Task: give the experimental result for Mg3Si4O10(OH)2 (talc).
Answer: density 2.82 g/cm³

Q: What density has been measured for CaC2?
A: 2.22 g/cm³.